Measured properties

compound, source, elastic constant C11 [GPa]
"Na0.47Ca0.53Al1.53Si2.47O8 (plagioclase, twinned natural crystal, treated as monoclinic)", experimental, 97
NH4Br (cubic), experimental, 34
"Zn (P63/mmc, hcp, 295 K)", experimental, 164
"Mg (P63/mmc, hcp, 298 K)", experimental, 60
KCl, experimental, 40
NaI (cubic), experimental, 30
"In (tetragonal, adiabatic, 300 K)", experimental, 45
"Fe (cubic, 298 K)", experimental, 237
GaP, experimental, 140
"KBr (Fm-3m, NaCl structure, adiabatic, 973 K)", experimental, 15
"MnO (Fm-3m, NaCl structure)", experimental, 224
"Mg0.94Fe0.06SiO3 (orthorhombic pyroxene, 298 K)", experimental, 229
"Ni3Al (Pm-3m, L1_2, extrapolated to 0 K, 0 K)", experimental, 230
LiF (293 K), experimental, 111
"In (I4/mmm, tetragonal, In type)", experimental, 45
"MoSi2 (I4/mmm, C11b, 0 K values, 0 K)", experimental, 410
"W (Im-3m, bcc, 298 K)", experimental, 515
RbH2PO4 (KDP type), experimental, 67
VC0.84 (298 K), experimental, 500
"HgIn2Te4 (I-42m, defect stannite)", experimental, 43
LaNi5 (hexagonal), experimental, 190
"Na0.71Ca0.29Al1.29Si2.71O8 (plagioclase, twinned natural crystal, treated as monoclinic)", experimental, 84
"PbTe (Fm-3m, rock salt, 300 K)", experimental, 105
"GaAs (F-43m, zincblende, adiabatic, 298 K)", experimental, 119